| compound | thermal conductivity [W/(m K)], measured |
|---|---|
| Ir | 142 |